Reported measurements

| formula | refractive index, measured |
|---|---|
| KAl2(AlSi3O10)(OH)2 (at 691.4 nm, muscovite, fast ray, 48.68 um thick sheet) | 1.6 |